Measured properties

- SiO2 (crII, 298.15 K): standard entropy (experimental) 41.46 J/(mol K)
- Sr2Nb10O27 (298.15 K): standard entropy (experimental) 759.7 J/(mol K)
- CsClO3: standard entropy (experimental) 156.1 J/(mol K)
- Lu2O3 (cubic, 298.15 K): standard entropy (experimental) 109.9 J/(mol K)
- ZnO (P63mc, wurtzite, 298 K): standard entropy (experimental) 43.6 J/(mol K)
- Ru (hexagonal, 298 K): standard entropy (experimental) 29 J/(mol K)
- KAlSi3O8 (adularia, 298 K): standard entropy (experimental) 234.3 J/(mol K)
- SrO (298.15 K): standard entropy (experimental) 53.58 J/(mol K)
- NaClO3 (cubic, 298 K): standard entropy (experimental) 126.4 J/(mol K)
- TeCl4 (298.15 K): standard entropy (experimental) 202.5 J/(mol K)
- Bi2Se3O9 (polycrystal, 298.15 K): standard entropy (experimental) 392 J/(mol K)
- Na2HPO4(H2O)7 (monoclinic, 298 K): standard entropy (experimental) 434 J/(mol K)